Fe2SiO4 was studied experimentally, and its density equals 4.3 g/cm³. As measured, UIr4Al15 (P42/nmc, NdRh4Al15.4 type, 273 K) is found to have a density of 7.4 g/cm³. Al4(PO4)3(OH)3 (C2/c, trolleite, from X-ray cell) was studied experimentally, and its density equals 3.1 g/cm³. CaO (298 K) was studied experimentally, and its density equals 3.4 g/cm³.